By experiment, one obtains for CsNa2C60 (simple cubic) a superconducting temperature of 12 K.